Laboratory data

In the laboratory, ErCl3(H2O)6 (298 K) shows a formation enthalpy of -677.19 kcal/mol.